Experimental results

## BN (P63/mmc, hexagonal, exfoliated HPHT crystal, controlled humidity, along c)
Lab-measured results
breakdown field: 12 MV/cm

## SiO2 (amorphous, film, high-quality thermal oxide on single-crystal Si)
Lab-measured results
breakdown field: 10 MV/cm

## Ga2O3 (film, as-grown 80 nm photoelectrochemical oxide on n-GaN, forward bias, not annealed or densified, 298 K)
Lab-measured results
breakdown field: 2.75 MV/cm

## C (Fd-3m, diamond)
Lab-measured results
breakdown field: 3.75 MV/cm

## SrTiO3 (film, film with permittivity 50)
Lab-measured results
breakdown field: 3 MV/cm

## SiC (P63mc, 4H, low doping, below 1e15 cm-3)
Lab-measured results
breakdown field: 2.4 MV/cm

## SiC (4H, 300 K)
Lab-measured results
breakdown field: 3.3 MV/cm

## SiO2 (amorphous, film, rapid thermal oxide, 40-130 Å thick, Al gate)
Lab-measured results
breakdown field: 13.8 MV/cm